Reported measurements

## Zn0.7Mg0.3TiO3 (ceramic, microwave frequency)
Measured results
static permittivity: 15.7

## SiO2 (amorphous, fused silica, 293 K)
Measured results
static permittivity: 4.2

## EuTe (Fm-3m)
Measured results
static permittivity: 8.23

## CdSe (wurtzite, unclamped, in the basal plane)
Measured results
static permittivity: 9.7